{"formula": "TbRu4P12 (Im-3, filled skutterudite, per formula unit, one rare-earth atom, for Tb)", "source": "experimental", "effective paramagnetic moment [μB]": 9.8}
{"formula": "NdFe4P12 (Im-3, filled skutterudite, Curie-Weiss fit above about 150 K, 1 T, for Nd)", "source": "experimental", "effective paramagnetic moment [μB]": 3.5}
{"formula": "FeAs (Pnma, for Fe)", "source": "experimental", "effective paramagnetic moment [μB]": 3.1}
{"formula": "Cs2NaNdCl6 (for Nd, 15 to 70 K)", "source": "experimental", "effective paramagnetic moment [μB]": 3.4}